composition, source, bond length [Å]
"YbHCl (P4/nmm, PbFCl type (matlockite), for Yb-H)", lab-measured, 2.35
"ZnIn2S4 (R3m, rhombohedral, In in octahedra, for In-S)", lab-measured, 2.62